Values from experiment

Task: give the experimental result for TiB2 (polycrystal, purity > 98%, 1273 K).
Answer: linear thermal expansion coefficient 8.6 10⁻⁶/K

Q: What linear thermal expansion coefficient has been measured for Au (400 K)?
A: 14.5 10⁻⁶/K.

Task: give the experimental result for Ru (along c, 323 K).
Answer: linear thermal expansion coefficient 8.8 10⁻⁶/K

Task: give the experimental result for BeAl2O4 (chrysoberyl, Pbnm setting, along c, 298 to 963 K).
Answer: linear thermal expansion coefficient 8.3 10⁻⁶/K

Q: What linear thermal expansion coefficient has been measured for GaSb?
A: 6.2 10⁻⁶/K.

Q: What linear thermal expansion coefficient has been measured for Al2O3 (polycrystal, 298 to 1273 K)?
A: 8.2 10⁻⁶/K.

Q: What linear thermal expansion coefficient has been measured for TlInSe2 (polycrystal, TlSe type, one third of volume expansion coefficient, 290 K)?
A: 9.65 10⁻⁶/K.

Q: What linear thermal expansion coefficient has been measured for Se (A8, 273 to 373 K)?
A: 37 10⁻⁶/K.

Task: give the experimental result for ZrC (polycrystal, 298 to 1273 K).
Answer: linear thermal expansion coefficient 6.6 10⁻⁶/K

Q: What linear thermal expansion coefficient has been measured for Zr (mean coefficient)?
A: 5.8 10⁻⁶/K.

Q: What linear thermal expansion coefficient has been measured for Cs0.89Fe3(Si3.08Fe0.90Al0.02)O10(OH)2 (Cs-tetra-ferri-annite, mean from room temperature, along b)?
A: -0.8 10⁻⁶/K.

Task: give the experimental result for Cr (bcc).
Answer: linear thermal expansion coefficient 4.9 10⁻⁶/K